Reported measurements

When Cu0.5Mn1.25Sn1.25S4 (Fd-3m, spinel) is measured, the unit cell is a = 10.43 Å.

Researchers measured Pb6(BO3)2(WO4)O2 and found that its unit cell is a = 18.49 Å, b = 6.36 Å, c = 11.679 Å.